Values from experiment

- Ca5(PO4)3Cl (at 589 nm, apatite, along c): refractive index (lab-measured) 1.667
- Na0.5Ca0.5Al0.5Mg0.5Si2O6 (P2, at 589 nm, omphacite, greatest principal value): refractive index (lab-measured) 1.718
- CuCl (at 1550 nm): refractive index (lab-measured) 1.91
- Al2O3 (film, at 248 nm): refractive index (lab-measured) 1.72
- MgCa3(SiO4)2 (at 589 nm, middle principal value): refractive index (lab-measured) 1.712
- BaSO4 (at 589 nm, barite, least principal value): refractive index (lab-measured) 1.637
- CaB2Si2O8 (at 405 nm, danburite, least principal value): refractive index (lab-measured) 1.646
- SiO2 (at 589 nm, coesite (monoclinic), greatest principal value): refractive index (lab-measured) 1.599